| compound | refractive index, experimental |
|---|---|
| MgTiO3 (R-3, at 589 nm, geikielite, least principal value) | 1.9 |
| Sb (at 431 nm, bulk metal) | 1.2 |
| K3Fe(CN)6 (monoclinic) | 1.6 |
| LiF (at 430 nm, W-doped scintillator) | 1.4 |